Reported measurements

Experiments find that HfB2 (hexagonal) has a density of 11.19 g/cm³.
Experiment gives CaSn(BO3)2 (nordenskioeldine, specific gravity of natural mineral) a density of 4.2 g/cm³.
Experiments find that Al2O3 (γ' (cubic)) has a density of 3.31 g/cm³.
Experiments find that MgFe2O4 (magnesioferrite) has a density of 4.52 g/cm³.